## Al2Be3Si6O18 (P6/mcc, at 589 nm, beryl, typical natural beryl, along c)
Measured results
refractive index: 1.575

## Ca0.93Mg0.04Fe0.01Ti0.94Al0.07Si0.02O3 (perovskite, crystals in titania-bearing blast-furnace slag)
Measured results
refractive index: 2.37

## Au (at 200 nm)
Measured results
refractive index: 1.43

## Al2O3 (film, at 556 nm, ALD film grown at 300 C)
Measured results
refractive index: 1.61

## Mg3Nd2(NO3)12(H2O)24 (at 589 nm, least principal value)
Measured results
refractive index: 1.5192

## InSb (near bandgap wavelength, 298 K)
Measured results
refractive index: 4

## Na3MnPO4CO3 (at 589 nm, middle principal value)
Measured results
refractive index: 1.563

## TeO2
Measured results
refractive index: 2.26